{"formula": "ZnO (P63mc, wurtzite, approximate, Hall, 298 K)", "source": "measured", "electron mobility [cm²/(V s)]": 200}